BaCo2Fe16O27 (W-type hexaferrite, 300 K) | experimental | saturation magnetisation 0.43 T
Eu1Yb2Fe4.6Ga0.4O12 (Ia-3d, film, garnet, 298 K) | experimental | saturation magnetisation 0.0663 T
NiFe2O4 (Fd-3m, spinel, 293 K) | experimental | saturation magnetisation 0.34 T
(MnO)35(MgO)22(Fe2O3)43 (nominal oxide composition, 300 K) | experimental | saturation magnetisation 0.16 T
Fe0.482Ni0.518 | experimental | saturation magnetisation 1.56 T
Fe (extrapolated to 0 K, 0 K) | experimental | saturation magnetisation 2.202 T
Ni (99% Ni) | experimental | saturation magnetisation 0.61 T
Ba5Co2Ti3Fe12O31 (18H, 298 K) | experimental | saturation magnetisation 0.1256 T
Fe (saturation induction, commercially pure iron, under 0.04 wt% C) | experimental | saturation magnetisation 2.15 T
Co0.82Cr0.18 (P63/mmc, film, hcp, 17 nm film on Si, 298 K) | experimental | saturation magnetisation 0.88 T
Fe0.651Ni0.349 | experimental | saturation magnetisation 1.3 T
Y3Fe4GaO12 (garnet) | experimental | saturation magnetisation 0.04 T